formula	zone-centre TO phonon (measured) [cm⁻¹]
RbBr (Fm-3m, NaCl structure)	88
ZnO (P63mc, wurtzite, E1, 298 K)	409
CdSe (A1, 77 K)	171
ZrO2 (Fm-3m, fluorite)	354